Q: What unit cell has been measured for AsS (monoclinic)?
A: a = 9.29 Å, b = 13.53 Å, c = 6.57 Å.

Q: What unit cell has been measured for CaCO3 (aragonite, 298 K)?
A: a = 4.94 Å, b = 7.94 Å, c = 5.72 Å.

Q: What unit cell has been measured for Ca3Sc2Si3O12 (Ia-3d, garnet, Ce-doped)?
A: a = 12.25 Å.

Q: What unit cell has been measured for CuInSe2 (chalcopyrite)?
A: a = 5.782 Å.